{"formula": "Th (β, 25-220 ppm O, for O, 1713 to 1973 K)", "source": "experimental", "activation energy of diffusion [kcal/mol]": 11}